Experimental results

As measured, LiAlSi2O6 (spodumene) is found to have a monoclinic angle β of 110.2 °. As measured, FeZr(PO4)2(H2O)4 (mahlmoodite) is found to have a monoclinic angle β of 94.8 °. As measured, TlSnSe2 (monoclinic) is found to have a monoclinic angle β of 101.6 °. As measured, MnTiTa2O8 (titanowodginite) is found to have a monoclinic angle β of 90.32 °.